The bandgap is 0 eV for LaOs₂ and 0 eV for YOs₃B₂.